Measured properties

| compound | heat capacity [J/(mol K)], experimental |
|---|---|
| BeO (298 K) | 25 |
| Ag (mean over range, 273 to 373 K) | 26 |
| PbI2 (298 K) | 77 |
| Sb4O6 (cubic, 298 K) | 209 |
| Zn (273 K) | 25 |
| SnS (298 K) | 49 |
| Si3N4 | 100 |
| KI (298 K) | 52 |